Reported measurements

composition, source, refractive index
GaAs (at 430 nm), experimental, 5.107
K2Pt(SCN)6 (least principal value), experimental, 1.82
"NdBO3 (at 589 nm, greatest principal value)", experimental, 1.903
"BaB2O4 (at 590 nm, trigonal, in the basal plane)", experimental, 1.678
"SiO2 (amorphous, at 633 nm, silica glass)", experimental, 1.46
"CaAl2Si2O8 (at 589 nm, orthorhombic, synthetic, middle principal value)", experimental, 1.58
"CaSO4 (Cmcm, at 430.8 nm, anhydrite, greatest principal value)", experimental, 1.625
"ZrO2 (film, at 550 nm, wavelength approximate)", experimental, 2.05